composition	formation enthalpy (lab-measured) [kJ/mol]
SnBi4Te7 (298 K)	-255.8
Ca2Mg5Si8O22(OH)2 (298 K)	-12360
AmOBr (298 K)	-887
Na2WO4	-1547
NaNO3 (hexagonal, 298 K)	-468.2
VC (Fm-3m, B1, 298 K)	-105.1
BN (P63/mmc, hexagonal (h-BN), 298 K)	-250.91
Ga2Se3 (298.15 K)	-384